Laboratory data

Au (unscreened Drude value) | lab-measured | plasma energy 9.01 eV
Al (from fit of measured dielectric function to free-electron model) | lab-measured | plasma energy 15.2 eV
V | lab-measured | plasma energy 5.2 eV
VSi2 | lab-measured | plasma energy 2.7 eV
K(NH3)4.11C24 (stage-1 graphite intercalation compound, in the basal plane) | lab-measured | plasma energy 3.33 eV
Al (intraband Drude strength, 298 K) | lab-measured | plasma energy 12.5 eV
Ni2Si | lab-measured | plasma energy 2.4 eV
UBe13 (free-carrier plasma energy) | lab-measured | plasma energy 5.9 eV
Mo (from infrared Drude fit) | lab-measured | plasma energy 5.78 eV
W | lab-measured | plasma energy 6.4 eV
Au (Drude plasma energy) | lab-measured | plasma energy 9.1 eV
Na (Im-3m, bcc) | lab-measured | plasma energy 5.71 eV